Values from experiment

Task: give the experimental result for U (α, 298 K).
Answer: elastic constant C22 198.5 GPa

Task: give the experimental result for Mg0.94Fe0.06SiO3 (orthorhombic pyroxene, 298 K).
Answer: elastic constant C22 167 GPa

Task: give the experimental result for Fe2SiO4 (fayalite, 360 K).
Answer: elastic constant C22 168.6 GPa

Q: What elastic constant C22 has been measured for Ca0.591Na0.409Mg0.591Al0.409Si2O6 (omphacite, hydrous, about 710 ppm water)?
A: 210 GPa.

Task: give the experimental result for CoSO4(H2O)7 (monoclinic, unique axis along z).
Answer: elastic constant C22 37.1 GPa

Q: What elastic constant C22 has been measured for Li2GeO3 (293 K)?
A: 120 GPa.

Q: What elastic constant C22 has been measured for U (α, 293 K)?
A: 199 GPa.

Q: What elastic constant C22 has been measured for Cs2SO4 (orthorhombic, 293 K)?
A: 42.83 GPa.

Task: give the experimental result for CaAl2Si2O8 (anorthite, treated as monoclinic, 298 K).
Answer: elastic constant C22 205 GPa

Q: What elastic constant C22 has been measured for Na0.396K0.005Mg0.537Ca0.550Fe0.072Cr0.022Ti0.007Mn0.001Al0.433Si1.971O6 (omphacite, hydrous, ~710 ppm water, 298 K)?
A: 210 GPa.

Task: give the experimental result for LiCsSO4 (Pcmn axis setting, 298 K).
Answer: elastic constant C22 62 GPa

Task: give the experimental result for LiGaO2 (orthorhombic, point group mm2).
Answer: elastic constant C22 120 GPa